Measured properties

[measured] ZnCl2 (β): unit cell = a = 6.54 Å, b = 11.31 Å, c = 12.33 Å
[measured] CuGa2 (tetragonal, cell with 3 atoms): unit cell = a = 2.83 Å, c = 5.84 Å
[measured] Nb2SnTa (Pm-3n, A15): unit cell = a = 5.289 Å
[measured] CuFeS2 (I-42d, chalcopyrite): unit cell = a = 5.28 Å, c = 10.42 Å
[measured] YCo5 (P6/mmm, powder, CaCu5 type, graphical interpolation, not corrected for refraction, 293 K): unit cell = a = 4.947 Å, c = 3.976 Å
[measured] NH4NiF3 (pseudo-cubic, 298 K): unit cell = a = 8.15 Å
[measured] Gd2Al (Er2Al type): unit cell = a = 7.69 Å, b = 9.24 Å, c = 11.21 Å
[measured] CsZr2(PO4)3 (hexagonal axes): unit cell = a = 8.62 Å, c = 24.86 Å
[measured] YFeB4 (YCrB4 type, 298 K): unit cell = a = 5.906 Å, b = 11.398 Å, c = 3.407 Å
[measured] FeB (B27 (FeB type)): unit cell = a = 5.502 Å, b = 2.947 Å, c = 4.058 Å
[measured] CuI (γ): unit cell = a = 6.04 Å
[measured] CsNb3O8 (R-3m, rhombohedral R-3m): unit cell = c = 43.02 Å
[measured] K2SO4 (arcanite): unit cell = a = 5.763 Å, b = 10.071 Å, c = 7.476 Å
[measured] NpH2.80 (cubic, 300 K): unit cell = a = 5.358 Å
[measured] Cd3(SO4)3(H2O)8 (H4_20): unit cell = a = 14.78 Å, b = 11.87 Å, c = 9.44 Å
[measured] TmMnO3 (orthorhombic perovskite): unit cell = a = 5.231 Å, b = 5.814 Å, c = 7.323 Å
[measured] Na5P3O10 (Phase I (high-temperature form)): unit cell = a = 9.61 Å, b = 5.34 Å, c = 19.73 Å
[measured] Ti9O17 (triclinic, P-1 setting, 298 K): unit cell = a = 5.527 Å, b = 7.141 Å, c = 22.278 Å
[measured] NH4SCN: unit cell = a = 13.04 Å, b = 7.16 Å, c = 4.26 Å
[measured] PbLi0.167Mn0.33Ta0.5O3 (pyrochlore type, anion-deficient): unit cell = a = 10.6 Å
[measured] KSc(SO4)2 (powder, monoclinic, KFe(SO4)2 type): unit cell = a = 8.491 Å, b = 5.26 Å, c = 7.972 Å
[measured] TaS2 (P-3m1, α, CdI2 type (C6)): unit cell = a = 3.346 Å, c = 5.86 Å
[measured] Cu2Pb7(SO4)4(SiO4)2(OH)2 (wherryite): unit cell = a = 20.82 Å
[measured] AlPO4 (hexagonal, uncontaminated crystal): unit cell = a = 4.929 Å
[measured] ZnO (P63mc, film, wurtzite, lightly Y-doped (0.1 wt% precursor), sol-gel, annealed at 800 C): unit cell = a = 3.245 Å, c = 5.19 Å
[measured] NdPO4 (monoclinic): unit cell = a = 6.722 Å, b = 6.933 Å, c = 6.39 Å
[measured] Yb0.056Y0.944Al3(BO3)4: unit cell = a = 9.277 Å, c = 7.224 Å
[measured] CrSi2 (grown from zinc flux, composition CrSi1.93): unit cell = a = 4.427 Å, c = 6.391 Å
[measured] CuCo2S4 (Fd-3m, spinel): unit cell = a = 9.458 Å
[measured] GdCu4Al (P6/mmm, CaCu5 type): unit cell = a = 5.096 Å, c = 4.152 Å
[measured] VO2 (P4/ncc, VO2 (A_L)): unit cell = a = 8.43 Å
[measured] LaGe (FeB type): unit cell = c = 6.119 Å